{"formula": "Ag (for Ag)", "source": "lab-measured", "vacancy formation energy [kJ/mol]": 101}